Bi₃Ni is a metal, with no band gap. The band gap of Bi₂Pt is 0 eV, as it is metallic.